Reported measurements

Sn (in vacuum, 490 K) | experimental | mean surface energy 0.685 J/m²
W (crystal-vapor surface) | experimental | mean surface energy 2.9 J/m²
Fe | experimental | mean surface energy 1.95 J/m²
Pb (in vacuum or Ar, 590 K) | experimental | mean surface energy 0.61 J/m²